{"formula": "LiAl5O8 (at 589 nm)", "source": "experimental", "refractive index": 1.735}
{"formula": "Na2Al2Si3O10(H2O)2 (at 589 nm, tetranatrolite, in the basal plane)", "source": "experimental", "refractive index": 1.48}
{"formula": "CsMn(SO4)2(H2O)12 (at 671 nm, alum, cubic)", "source": "experimental", "refractive index": 1.483}
{"formula": "SiO2 (quartz, ordinary ray, in the basal plane)", "source": "experimental", "refractive index": 1.5442}
{"formula": "CaSiO3 (P-1, at 589 nm, wollastonite, middle principal value)", "source": "experimental", "refractive index": 1.63}
{"formula": "SiO2 (amorphous, film, electron-beam-assisted CVD, 450 °C substrate)", "source": "experimental", "refractive index": 1.468}
{"formula": "Sr(NO2)2(H2O) (at 589 nm)", "source": "experimental", "refractive index": 1.588}
{"formula": "Ni (at 476.8 nm)", "source": "experimental", "refractive index": 1.65}